[measured] As2Se3 (amorphous, at 163000 nm): extinction coefficient = 0.12
[measured] Fe (at 1000 nm): extinction coefficient = 4.1